Laboratory data

According to lab measurements, Li2NaPO4 (at 589 nm, middle principal value) has a refractive index of 1.54.
In the laboratory, Al (at 500 nm) shows a refractive index of 0.667.